Reported measurements

| composition | unit cell, measured |
|---|---|
| Er2PbS4 (orthorhombic) | a = 11.85 Å, b = 14.17 Å, c = 4 Å |
| Na15Sn4 (orthorhombic) | a = 9.79 Å, b = 22.78 Å, c = 5.65 Å |